LiF (film, at 550 nm) was studied experimentally, and its refractive index equals 1.3. CaV6O16(H2O)9 (at 589 nm, metahewettite, greatest principal value) was studied experimentally, and its refractive index equals 2.2. As measured, BN (at 589 nm, hexagonal, graphite type, in the basal plane) is found to have a refractive index of 2.1. As measured, Mg3Nd2(NO3)12(H2O)24 (at 589 nm, greatest principal value) is found to have a refractive index of 1.5.